The band gap in Na2Ga2SiS6 amounts to 3.93 eV.

Ag2CdGeS4 is a semiconductor with a band gap of about 2.32 eV.